Laboratory data

CuInSe2 (polycrystal, approximate value) was studied experimentally, and its optical gap equals 0.9 eV.
As measured, Na0.776K0.024Ba0.2Nb0.72Sb0.08Ti0.2O3 (ceramic, UV-visible) is found to have an optical gap of 3.25 eV.
As measured, V2O5 (orthorhombic, E parallel c, along c) is found to have an optical gap of 2.25 eV.
Cs3Sb (film, approximate light-absorption threshold) was studied experimentally, and its optical gap equals 1.8 eV.
As measured, HgGa2S4 (if interpreted as indirect transitions, unpolarized absorption edge) is found to have an optical gap of 2.79 eV.
TiO2 (I41/amd, film, anatase, indirect, sol-gel film, 11 nm crystallites, Tauc plot) was studied experimentally, and its optical gap equals 3.46 eV.
K2Bi6.4Sb1.6Se13 (infrared absorption) was studied experimentally, and its optical gap equals 0.58 eV.
As measured, Cu3SbSe4 (photoconductivity, 300 K) is found to have an optical gap of 0.31 eV.